Measured properties

| compound | melting point [°C], measured |
|---|---|
| Re | 3170 |
| ZrGe2 (incongruent, peritectic) | 1520 |